Measured properties

Al2O3 (R-3c, sapphire, along [0-110]) | measured | linear thermal expansion coefficient 7.9 10⁻⁶/K
Al2O3 (R-3c, ceramic, α, 99.9% pure, grain size 15-45 um, 298 to 773 K) | measured | linear thermal expansion coefficient 7.4 10⁻⁶/K
U | measured | linear thermal expansion coefficient 15 10⁻⁶/K
Pu (470 K) | measured | linear thermal expansion coefficient 34 10⁻⁶/K
Al (mean, 99.99% Al, 293 to 573 K) | measured | linear thermal expansion coefficient 25 10⁻⁶/K
Mg (293 K) | measured | linear thermal expansion coefficient 27 10⁻⁶/K
Al2O3 (ceramic, 99% alumina, typical value) | measured | linear thermal expansion coefficient 7.5 10⁻⁶/K
Mo (Im-3m, bcc, 293 to 755 K) | measured | linear thermal expansion coefficient 5.2 10⁻⁶/K
Re (P63/mmc, hcp) | measured | linear thermal expansion coefficient 6.6 10⁻⁶/K
NiAl2O4 (spinel, 1073 K) | measured | linear thermal expansion coefficient 8.1 10⁻⁶/K
Al2TiO5 (orthorhombic, along b, 298 to 1273 K) | measured | linear thermal expansion coefficient 12 10⁻⁶/K
SiO2 (cristobalite, mean linear, range spans α-β transition, 293 to 873 K) | measured | linear thermal expansion coefficient 27 10⁻⁶/K